Values from experiment

V (773 K) by measurement -> thermal conductivity 36.8 W/(m K)
BeO (293 K) by measurement -> thermal conductivity 243 W/(m K)
TiN0.83 (300 K) by measurement -> thermal conductivity 12.6 W/(m K)
AlN (film, 2000 nm sputtered film on Si(100), through-thickness, 293 K) by measurement -> thermal conductivity 76.5 W/(m K)
Cu0.71Zn0.29 (70/30 brass by weight, 273 K) by measurement -> thermal conductivity 105 W/(m K)
W (Im-3m, bcc, 300 K) by measurement -> thermal conductivity 174 W/(m K)
Cd (distorted hexagonal, 373 K) by measurement -> thermal conductivity 95 W/(m K)
Ti (polycrystal, 99.7% purity) by measurement -> thermal conductivity 16.7 W/(m K)
Zr (polycrystal, 600 K) by measurement -> thermal conductivity 20.7 W/(m K)
Cd (along c, 83 K) by measurement -> thermal conductivity 92.1 W/(m K)
SiO2 (crystalline, along c) by measurement -> thermal conductivity 10.7 W/(m K)
SiC (ceramic, recrystallized, 1144 K) by measurement -> thermal conductivity 17 W/(m K)
Ba0.38Co4Sb12 (filled skutterudite, minimum versus Ba filling) by measurement -> thermal conductivity 2.5 W/(m K)
Y3Al5O12 (ceramic, garnet) by measurement -> thermal conductivity 12 W/(m K)
Au (Fm-3m, fcc) by measurement -> thermal conductivity 312 W/(m K)
Bi2S2.91Cl0.09 (polycrystal, lattice part, 298 K) by measurement -> thermal conductivity 0.5456 W/(m K)
V (bcc, 298 K) by measurement -> thermal conductivity 31 W/(m K)
ThO2 (ceramic, corrected to zero porosity, 673 K) by measurement -> thermal conductivity 5.98 W/(m K)
SnS (total, undoped, in-plane axis, along c, 873 K) by measurement -> thermal conductivity 0.7 W/(m K)
TiN (typical recommended value, 298 K) by measurement -> thermal conductivity 30 W/(m K)
Mg (273 to 373 K) by measurement -> thermal conductivity 157.3 W/(m K)
CaO (0% porosity, 373 K) by measurement -> thermal conductivity 15.5 W/(m K)
In (tetragonal) by measurement -> thermal conductivity 85.4 W/(m K)
Na8Si46 (Si-46 clathrate, almost constant with temperature) by measurement -> thermal conductivity 5 W/(m K)
MgO (ceramic, 1973 K) by measurement -> thermal conductivity 9.2 W/(m K)
ZnO (film, Al-doped (AZO), polycrystalline film about 150 nm thick on sapphire, 300 K) by measurement -> thermal conductivity 7.4 W/(m K)
Cu3SbTe4 (300 K) by measurement -> thermal conductivity 5 W/(m K)
Al2O3 (R-3c, ceramic, α (corundum), high-density sintered, >99.9 wt% Al2O3, 298 K) by measurement -> thermal conductivity 38.9 W/(m K)
Cu0.706Zn0.294 (brass, nominal 70Cu-30Zn by weight, 173 K) by measurement -> thermal conductivity 90 W/(m K)
W by measurement -> thermal conductivity 159.9 W/(m K)
BeO (P63mc, ceramic, wurtzite, purity and density above 99%, 298 K) by measurement -> thermal conductivity 310 W/(m K)
Dy3Al5O12 (Ia-3d, garnet, 300 K) by measurement -> thermal conductivity 6.1 W/(m K)